LiLa3GeS7 has a forbidden gap of approximately 3.02 eV. La3NbO7 is known to have a forbidden gap of approximately 3.9 eV.